When Na2CoGeO4 (orthorhombic, along [110]) is measured, the transverse speed of sound is 2130 m/s. Researchers measured Ca3TaGa3Si2O14 (langasite type, along c) and found that its transverse speed of sound is 3008 m/s.